{"formula": "V2AsC (211 MAX phase, 300 K)", "source": "experimental", "resistivity [μΩ cm]": 64}
{"formula": "Tc (393 K)", "source": "experimental", "resistivity [μΩ cm]": 22.6}
{"formula": "Zr (573.2 K)", "source": "experimental", "resistivity [μΩ cm]": 87.7}
{"formula": "Ta0.6W0.4 (polycrystal, powder metallurgy, read from smoothed curve)", "source": "experimental", "resistivity [μΩ cm]": 31}
{"formula": "Ti3AlC2 (MAX phase, residual resistivity ratio 1.95, 300 K)", "source": "experimental", "resistivity [μΩ cm]": 35.3}
{"formula": "Pu (α, 273 K)", "source": "experimental", "resistivity [μΩ cm]": 146.45}
{"formula": "WSi2 (film, silicide film annealed at 1000 C)", "source": "experimental", "resistivity [μΩ cm]": 70}
{"formula": "Pd (400 K)", "source": "experimental", "resistivity [μΩ cm]": 14.48}
{"formula": "Co3Si (293 K)", "source": "experimental", "resistivity [μΩ cm]": 129}
{"formula": "Cd (P63/mmc, hcp, 293 K)", "source": "experimental", "resistivity [μΩ cm]": 6.99}
{"formula": "MoSi2 (film)", "source": "experimental", "resistivity [μΩ cm]": 40}
{"formula": "As (A7, in the basal plane, 273 K)", "source": "experimental", "resistivity [μΩ cm]": 24}
{"formula": "YB6 (ceramic, hot-pressed, extrapolated to zero porosity, 298 K)", "source": "experimental", "resistivity [μΩ cm]": 20}
{"formula": "Al (near 273 K (temperature printed as 237 K))", "source": "experimental", "resistivity [μΩ cm]": 2.5}
{"formula": "Cu0.9940Pd0.0060 (293 K)", "source": "experimental", "resistivity [μΩ cm]": 2.23}
{"formula": "Cu (annealed, 99.95% Cu, 473 K)", "source": "experimental", "resistivity [μΩ cm]": 2.96}
{"formula": "Li (electrical conductivity, 273 K)", "source": "experimental", "resistivity [μΩ cm]": 8.55}
{"formula": "Fe6Co50Ni20Si12B12 (amorphous)", "source": "experimental", "resistivity [μΩ cm]": 130}
{"formula": "TaC", "source": "experimental", "resistivity [μΩ cm]": 15}
{"formula": "Fe0.502Co0.476V0.022 (2V-49Co-Fe wt%)", "source": "experimental", "resistivity [μΩ cm]": 26}
{"formula": "Al (electrical conductivity)", "source": "experimental", "resistivity [μΩ cm]": 2.71}
{"formula": "Sn (I41/amd, β (white tin), solid at melting point, 505 K)", "source": "experimental", "resistivity [μΩ cm]": 22}
{"formula": "W (373 K)", "source": "experimental", "resistivity [μΩ cm]": 7.3}
{"formula": "Be (373 K)", "source": "experimental", "resistivity [μΩ cm]": 6}